Experimental results

BaTiO3 (P4mm, tetragonal, just below the Curie point, along c, 393 K) | lab-measured | spontaneous polarisation 18 μC/cm²